Measured properties

Researchers measured Au (at 484 nm, 298 K) and found that its extinction coefficient is 1.86. Researchers measured Pd (at 633 nm) and found that its extinction coefficient is 4.2903. When Fe (at 1000 nm) is measured, the extinction coefficient is 4.26. Researchers measured Fe (at 2480 nm) and found that its extinction coefficient is 8.02. When GaAs (at 206.6 nm) is measured, the extinction coefficient is 2.472. Researchers measured Y (at 8 nm, near absorption edge, low-absorption side) and found that its extinction coefficient is 0.0035. When CdSe (at 633 nm, in the basal plane) is measured, the extinction coefficient is 0.275. When W (at 220 nm, 298 K) is measured, the extinction coefficient is 3.7. Researchers measured Ag (at 633 nm) and found that its extinction coefficient is 4.05. When Fe (at 10000 nm, 298 K) is measured, the extinction coefficient is 30.4. When Au (film, at 2.742 nm) is measured, the extinction coefficient is 0.0061. Researchers measured K (at 2500 nm, bulk, measured behind KBr) and found that its extinction coefficient is 7.55.